Measured properties

KNbO3 (orthorhombic perovskite, polar axis c, 295 K) was studied experimentally, and its elastic constant C12 equals 96 GPa. As measured, Cd (P63/mmc, hcp (Mg type)) is found to have an elastic constant C12 of 41 GPa. NaCl was studied experimentally, and its elastic constant C12 equals 12.6 GPa. As measured, NaCl (300 K) is found to have an elastic constant C12 of 13.11 GPa.